Experimental results

- PuSi2 (I41/amd, α, ThSi2 type, for Si-Si): bond length (lab-measured) 2.27 Å
- SnS (α (orthorhombic), short bond perpendicular to the layer, for Sn-S, along a): bond length (lab-measured) 2.633 Å